Laboratory data

formula, source, piezoelectric coefficient e11 [C/m²]
La3Ga5SiO14, lab-measured, -0.43